Laboratory data

| compound | static permittivity, measured |
|---|---|
| K0.6Ba0.4Ga1.4Ge2.6O8 (P21/c, ceramic, P21/a, at ~13 GHz, 98% dense) | 6.1 |
| AlN (film, clamped, eps33, sputtered) | 10.5 |
| Se (amorphous, at 1 kHz, same up to 25 GHz, 298 K) | 6 |
| HfO2 (film, approximate value) | 20 |
| NdGaO3 (at microwave frequency) | 22 |
| PbS (Fm-3m, NaCl type) | 174.4 |
| Li2Mg1.1Ti0.7Nb0.2O4 (ceramic, rock salt structure, microwave frequency, sintered at 1400 C) | 16.19 |
| LiF (powder, at 10 GHz, extrapolated from powder-resin mixtures with Lichtenecker's law, density corrected) | 8.9 |
| CeO2 (ceramic, at 5.5 GHz, 30 K) | 20.3 |
| Ba4LaTiNb3O15 (ceramic, at 4.47 GHz) | 52 |
| C | 5.8 |
| Al2O3 (R-3c, corundum (α), at 8.5 GHz, along c) | 11.58 |
| PbZr0.52Ti0.48O3 (ceramic, 3.0 mol% K contamination, sintered density 7.20 g/cm3) | 995 |
| Sr6Ce2Ti9O28 (ceramic, at microwave frequency) | 150 |
| Pb(Mg0.2233Nb0.4467Ti0.33)O3 (at 1 kHz, along [111], 298 K) | 910 |
| BaTiO3 (298 K) | 1250 |